Values from experiment

SrCl2 by measurement -> heat of fusion 17.15 kJ/mol
Ir (Fm-3m, fcc) by measurement -> heat of fusion 41.124 kJ/mol
MgSiO3 (metastable congruent melting, 1834 K) by measurement -> heat of fusion 73.2 kJ/mol
Au (Fm-3m, fcc) by measurement -> heat of fusion 12.5 kJ/mol
Ca by measurement -> heat of fusion 8.36 kJ/mol
Mg2Sn (Fm-3m, fluorite type) by measurement -> heat of fusion 63.6 kJ/mol
KNO3 by measurement -> heat of fusion 9.94 kJ/mol
CaF2 by measurement -> heat of fusion 29.73 kJ/mol
PbS by measurement -> heat of fusion 49.4 kJ/mol
Na by measurement -> heat of fusion 2.5 kJ/mol
ZrBr4 (at triple point) by measurement -> heat of fusion 30 kJ/mol
Ni by measurement -> heat of fusion 17.7 kJ/mol
Tl2S (hexagonal) by measurement -> heat of fusion 23 kJ/mol
Si by measurement -> heat of fusion 50.55 kJ/mol
CdTe by measurement -> heat of fusion 50.2 kJ/mol
ZrCl4 by measurement -> heat of fusion 38 kJ/mol
Na2SO4 by measurement -> heat of fusion 23.72 kJ/mol
Sb by measurement -> heat of fusion 19.83 kJ/mol
NaF by measurement -> heat of fusion 33.56 kJ/mol
CaO by measurement -> heat of fusion 79 kJ/mol
ZnCl2 by measurement -> heat of fusion 10.3 kJ/mol
ZnBr2 by measurement -> heat of fusion 15.65 kJ/mol
Na2CrO4 by measurement -> heat of fusion 25.1 kJ/mol
Mn (δ) by measurement -> heat of fusion 12.05 kJ/mol
Cs2CO3 by measurement -> heat of fusion 31 kJ/mol
NaBO2 by measurement -> heat of fusion 33.5 kJ/mol
PtF6 by measurement -> heat of fusion 5 kJ/mol
AgBr (cubic) by measurement -> heat of fusion 9.16 kJ/mol
TlCl (Pm-3m, CsCl type (B2)) by measurement -> heat of fusion 16.5 kJ/mol
ZrI4 by measurement -> heat of fusion 32 kJ/mol
GeSe by measurement -> heat of fusion 24.69 kJ/mol
Cu (Fm-3m, fcc, 99.95% pure) by measurement -> heat of fusion 13.3 kJ/mol